Reported measurements

When KNO3 (1s, C 1s = 285.0 eV reference, for N) is measured, the core-level binding energy is 407.4 eV. When TaC0.79 (disordered, 1s, for C) is measured, the core-level binding energy is 283.05 eV. When W (4p3/2, for W) is measured, the core-level binding energy is 422 eV. When Sb2O3 (3s, for Sb) is measured, the core-level binding energy is 946 eV.